Some typical values of the band gap are 1.05 eV for Ag₃CuS₂, 2.4 eV for AgSbO₃ (ilmenite), 1.7 eV for AgGaSnSe₄ and 3.12 eV for AgIn(WO₄)₂.